Measured properties

Measurements on NH4V(SO4)2(H2O)12 (II, about 2 K below the Curie temperature, 60 Hz) yield a spontaneous polarisation of 1 μC/cm².
By experiment, one obtains for SbSI (approximate, along c, 273 K) a spontaneous polarisation of 25 μC/cm².